{"formula": "Cd (solid at melting point, 593 K)", "source": "measured", "resistivity [μΩ cm]": 17.1}